HCl(H2O) (solid, for O-H) | lab-measured | bond length 0.96 Å